Laboratory data

SiC (P63mc, (0001) face, 4H, not annealed, with Au) by measurement -> Schottky barrier for holes 1.6 eV
SiC (P63mc, (0001) face, 4H, p-type, contact annealed at 300 C, ideality factor 1.08, with Ni) by measurement -> Schottky barrier for holes 1.4 eV
SiC (P63mc, (0001) face, 4H, annealed at 300 C, with Au) by measurement -> Schottky barrier for holes 1.3 eV
Si ((111) face, p-type, epitaxial type A NiSi2, with NiSi2) by measurement -> Schottky barrier for holes 0.47 eV
C (diamond, oxidised surface, boron-doped, with Pt) by measurement -> Schottky barrier for holes 2 eV
ZnSe (approximate value, with Au) by measurement -> Schottky barrier for holes 1 eV
Si (Fermi level above valence maximum at interface, from Schottky barrier data, with Au) by measurement -> Schottky barrier for holes 0.32 eV
InP ((100) face, in situ cleaned, p-type, with Au) by measurement -> Schottky barrier for holes 0.62 eV
GaN (p-type, ion sputtered and annealed, with Pt) by measurement -> Schottky barrier for holes 0.92 eV
SiC (p-type, lightly doped, with CoSi2) by measurement -> Schottky barrier for holes 1.9 eV
C (Fd-3m, diamond, early work, conflicting values reported, with Au) by measurement -> Schottky barrier for holes 1.4 eV
GaAs ((110) face, in situ cleaved, p-type, with Ga) by measurement -> Schottky barrier for holes 0.56 eV